Task: give the experimental result for CaCO3 (R-3c, calcite, 298 K).
Answer: heat capacity 81.9 J/(mol K)

Task: give the experimental result for S (orthorhombic, room temperature or 0-100 C mean).
Answer: heat capacity 23.6 J/(mol K)

Task: give the experimental result for P (red, 298 K).
Answer: heat capacity 21.24 J/(mol K)

Q: What heat capacity has been measured for P (white (α-P4), 298 K)?
A: 23.84 J/(mol K).

Task: give the experimental result for I2 (298 K).
Answer: heat capacity 55.22 J/(mol K)

Task: give the experimental result for Al (standard conditions).
Answer: heat capacity 24.2 J/(mol K)

Task: give the experimental result for ZnO (P63mc, wurtzite).
Answer: heat capacity 40 J/(mol K)

Q: What heat capacity has been measured for MnO?
A: 43.4 J/(mol K).

Task: give the experimental result for Fe4.60Ni4.54S8 (pentlandite, 298 K).
Answer: heat capacity 442.7 J/(mol K)

Q: What heat capacity has been measured for Tb (293 K)?
A: 29.1 J/(mol K).

Task: give the experimental result for Ca (fcc, 298 K).
Answer: heat capacity 25 J/(mol K)

Q: What heat capacity has been measured for Gd3Sc2Ga3O12 (Ia-3d, garnet, Cr and Nd co-doped)?
A: 386 J/(mol K).